ZnSO4(H2O)7 (at 486.1 nm, goslarite, middle principal value) was studied experimentally, and its refractive index equals 1.486. Na2Ge4O9 (P63/m, in the basal plane) was studied experimentally, and its refractive index equals 1.731. As measured, Ta (at 632.8 nm) is found to have a refractive index of 1.72. Mn2Nd(AsO4)(OH)4 (Pban, at 589 nm, retzian-(Nd), natural, Nd partly replaced by Ce, La, Pr, least principal value) was studied experimentally, and its refractive index equals 1.774. GaP (at 600 nm, cubic, -43m) was studied experimentally, and its refractive index equals 3.315. FePO4(H2O)2 (at 589 nm, strengite, middle principal value) was studied experimentally, and its refractive index equals 1.732. As measured, Ca0.75Na0.25Al1.75Si2.25O8 (at 589 nm, bytownite, triclinic, least principal value) is found to have a refractive index of 1.565. CaAl4O7 (at 589 nm, β, probably orthorhombic, middle principal value) was studied experimentally, and its refractive index equals 1.671. As measured, HgS (at 620 nm, α, in the basal plane, 298 K) is found to have a refractive index of 2.9028. As measured, Te (at 14000 nm, trigonal (32), in the basal plane, 293 K) is found to have a refractive index of 4.78. BaTiO3 (at 589 nm, biaxial crystal, greatest principal value, 293 K) was studied experimentally, and its refractive index equals 2.406. As measured, PbSbO2Cl (Cmcm, at 671 nm, nadorite, Li light, Djebel Nador sample, greatest principal value) is found to have a refractive index of 2.4.